Reported measurements

- Mn (α-Mn, 300 K): thermal conductivity (experimental) 7.82 W/(m K)
- Bi2Te3 (n-type, 300 K): thermal conductivity (experimental) 1.2 W/(m K)
- Cd (273 K): thermal conductivity (experimental) 92.59 W/(m K)
- LiB3O5 (along c): thermal conductivity (experimental) 3.1 W/(m K)
- Fe (373 K): thermal conductivity (experimental) 68 W/(m K)
- Au (typical value, moderate temperatures): thermal conductivity (experimental) 311.5 W/(m K)
- Zn (500 K): thermal conductivity (experimental) 110 W/(m K)
- Sr (300 K): thermal conductivity (experimental) 35.3 W/(m K)
- Cd (along c, 80 K): thermal conductivity (experimental) 91 W/(m K)
- Sb: thermal conductivity (experimental) 25 W/(m K)
- Sr: thermal conductivity (experimental) 37.7 W/(m K)
- CeO2 (ceramic, bulk density 6.20 g/cm3, 422 K): thermal conductivity (experimental) 9 W/(m K)